Values from experiment

- SiO2 (amorphous, fused quartz, hypersonic frequency): longitudinal speed of sound (experimental) 5840 m/s
- Ni (Fm-3m, polycrystal, fcc): longitudinal speed of sound (experimental) 5780 m/s
- Au: longitudinal speed of sound (experimental) 3100 m/s
- K4Fe(CN)6(H2O)3 (along [010], 293 K): longitudinal speed of sound (experimental) 4140 m/s
- SiO2 (amorphous, fused silica, approximate typical value, 298 K): longitudinal speed of sound (experimental) 6000 m/s
- Pb: longitudinal speed of sound (experimental) 2050 m/s
- (Mg0.85Fe0.11)2SiH0.16O4 (Fd-3m, ringwoodite, isotropic aggregate from single-crystal constants, hydrous, 298 K): longitudinal speed of sound (experimental) 9280 m/s
- (SnS)1.2(TiS2)2 (polycrystal, textured polycrystal, in the basal plane): longitudinal speed of sound (experimental) 4110 m/s
- W (Im-3m, bcc): longitudinal speed of sound (experimental) 5180 m/s
- Bi0.96Pb0.04CuSe0.975Te0.025O (polycrystal, sample density 8.51 g/cm3, 300 K): longitudinal speed of sound (experimental) 3720 m/s
- Cu0.706Zn0.294 (brass, 70 Cu 30 Zn by weight): longitudinal speed of sound (experimental) 4700 m/s
- SiO2 (along c): longitudinal speed of sound (experimental) 6350 m/s
- SiC (ceramic, sintered, typical value): longitudinal speed of sound (experimental) 12000 m/s
- Si3N4 (amorphous, film, sputtered film): longitudinal speed of sound (experimental) 10200 m/s
- Au (along [111]): longitudinal speed of sound (experimental) 3400 m/s
- Au (from measured elastic properties): longitudinal speed of sound (experimental) 3240 m/s